Values from experiment

- Pu (γ, 473 to 583 K): linear thermal expansion coefficient (measured) 34 10⁻⁶/K
- MgFeTaO5 (pseudobrookite, Cmcm setting, along b, 293 to 1293 K): linear thermal expansion coefficient (measured) 9.1 10⁻⁶/K
- LaAlO3 (mean over range spanning the rhombohedral-cubic transition, 298 to 923 K): linear thermal expansion coefficient (measured) 12 10⁻⁶/K
- ZrSi2: linear thermal expansion coefficient (measured) 8.3 10⁻⁶/K
- W (nominal value, reference material for 80-2000 K): linear thermal expansion coefficient (measured) 4 10⁻⁶/K
- HfB2 (mean coefficient): linear thermal expansion coefficient (measured) 6.6 10⁻⁶/K
- NbC: linear thermal expansion coefficient (measured) 7.7 10⁻⁶/K
- Cu0.792Ni0.208 (19.5 wt% Ni, 273 to 313 K): linear thermal expansion coefficient (measured) 14.7 10⁻⁶/K
- ZnCaOS (hexagonal, mean up to 700 C, along c): linear thermal expansion coefficient (measured) 13 10⁻⁶/K
- Fe0.7325Al0.2675 (15 wt% Al, well-annealed, provisional value, 900 K): linear thermal expansion coefficient (measured) 19.8 10⁻⁶/K
- SmBaCuCoO5 (layered perovskite, oxygen content 5+delta): linear thermal expansion coefficient (measured) 15.5 10⁻⁶/K
- MnO2 (P42/mnm, rutile (β), along c): linear thermal expansion coefficient (measured) 6.92 10⁻⁶/K
- Cs (Im-3m, bcc, 293 K): linear thermal expansion coefficient (measured) 97.2 10⁻⁶/K
- UO2 (mean coefficient, labelled room temperature): linear thermal expansion coefficient (measured) 10 10⁻⁶/K
- Cu (polycrystal, electrolytic copper, 300 K): linear thermal expansion coefficient (measured) 17 10⁻⁶/K
- Pu (γ, mean of three axes, 483 to 583 K): linear thermal expansion coefficient (measured) 35 10⁻⁶/K